Measured properties

Experiment gives ZnO (film, 9.1e+17 carriers per cm³, Sb-doped, 2 at.% Sb target, 1e-2 mbar O2, Hall, 298 K) an electron mobility of 13 cm²/(V s). Experiment gives In2O3 (film, 2.5e+19 carriers per cm³, undoped, ALD at 500 C) an electron mobility of 72 cm²/(V s). Experiments find that GaN (5e+18 carriers per cm³, n-type, free-standing HVPE substrate, Hall) has an electron mobility of 170 cm²/(V s). Experiments find that C (Fd-3m, film, 1e+16 carriers per cm³, diamond, n-type, deuterated B-doped homoepitaxial layer, annealed 520 C, Hall, 300 K) has an electron mobility of 430 cm²/(V s). Experiment gives ZnO (film, 1.1e+19 carriers per cm³, n-type, Li-implanted at 40 keV, annealed at 650 °C, Hall, 298 K) an electron mobility of 35 cm²/(V s). Experiments find that InSb (F-43m, zincblende, guide value for pure material, 298 K) has an electron mobility of 76000 cm²/(V s). Experiment gives MgIn2O4 (film, 1.7e+20 carriers per cm³, degenerate n-type) an electron mobility of 15 cm²/(V s). Experiments find that GaSb (300 K) has an electron mobility of 2500 cm²/(V s). Experiments find that Se (P3121, 4e+15 carriers per cm³, trigonal gray, n-type, Ta-doped above 0.03 wt%, 298 K) has an electron mobility of 0.2 cm²/(V s). Experiments find that Ga2O3 (C2/m, film, β, MOCVD-grown epitaxial film, 298 K) has an electron mobility of 176 cm²/(V s). Experiment gives SiC (R3m, 15R, in the basal plane, 300 K) an electron mobility of 500 cm²/(V s). Experiments find that In0.53Ga0.47As (film, heavily Fe-doped LPE layer on InP, approximate, Hall, 300 K) has an electron mobility of 6000 cm²/(V s). Experiments find that Mg2Si (film, 2.2e+16 carriers per cm³, undoped, fine-grained polycrystalline sputtered film on glass, grain-boundary limited, Hall) has an electron mobility of 2 cm²/(V s). Experiment gives Ce0.075Co4Sb12 (1.4e+20 carriers per cm³, filled skutterudite, n-type, Hall, 298 K) an electron mobility of 41 cm²/(V s). Experiment gives GaAs (undoped semi-insulating, tail end of crystal, Hall, 850 K) an electron mobility of 2000 cm²/(V s). Experiment gives InP (semi-insulating by Fe diffusion, annealed 45 h at 900 C in P, Hall) an electron mobility of 3240 cm²/(V s).